Values from experiment

Task: give the experimental result for Ag2S (α, 298 K).
Answer: standard entropy 35 cal/(mol K)

Q: What standard entropy has been measured for LiOH (298.16 K)?
A: 10.23 cal/(mol K).

Q: What standard entropy has been measured for SrBr2 (298 K)?
A: 32.3 cal/(mol K).

Task: give the experimental result for Na2W2O7 (298 K).
Answer: standard entropy 60.8 cal/(mol K)

Q: What standard entropy has been measured for ThO2 (thorianite, cubic, 298 K)?
A: 15.59 cal/(mol K).

Task: give the experimental result for Be(OH)2 (beta, 298 K).
Answer: standard entropy 12 cal/(mol K)

Task: give the experimental result for CaSO4(H2O)0.5 (alpha, 298 K).
Answer: standard entropy 31.2 cal/(mol K)

Task: give the experimental result for Sb2O5 (298 K).
Answer: standard entropy 29.9 cal/(mol K)

Task: give the experimental result for VC (298 K).
Answer: standard entropy 6.77 cal/(mol K)

Task: give the experimental result for Al (third-law, heat capacities fitted to a universal curve, 298 K).
Answer: standard entropy 6.86 cal/(mol K)

Task: give the experimental result for HgCl2 (298 K).
Answer: standard entropy 33.47 cal/(mol K)

Task: give the experimental result for Ce2O3 (includes estimated entropy below lowest measured temperature, 298.15 K).
Answer: standard entropy 36 cal/(mol K)

Q: What standard entropy has been measured for CsI (Pm-3m, CsCl type, 298 K)?
A: 30 cal/(mol K).

Task: give the experimental result for MnTiO3 (298 K).
Answer: standard entropy 25.3 cal/(mol K)

Task: give the experimental result for GeO2 (298 K).
Answer: standard entropy 13.21 cal/(mol K)

Q: What standard entropy has been measured for CdTe (298 K)?
A: 22.6 cal/(mol K).

Task: give the experimental result for ZnTe (F-43m, zincblende, 298 K).
Answer: standard entropy 18.68 cal/(mol K)

Task: give the experimental result for SiO2 (coesite, 298 K).
Answer: standard entropy 9.3 cal/(mol K)

Task: give the experimental result for Mn(OH)2 (precipitated, nominally amorphous, 298 K).
Answer: standard entropy 23.7 cal/(mol K)

Task: give the experimental result for Tm (300 K).
Answer: standard entropy 17.41 cal/(mol K)

Task: give the experimental result for Al(NO3)3(H2O)9 (298 K).
Answer: standard entropy 136 cal/(mol K)

Q: What standard entropy has been measured for ZrC (298.15 K)?
A: 7.96 cal/(mol K).

Task: give the experimental result for MgAl2O4 (Fd-3m, spinel, 298 K).
Answer: standard entropy 19.3 cal/(mol K)

Q: What standard entropy has been measured for MgF2 (298.15 K)?
A: 13.68 cal/(mol K).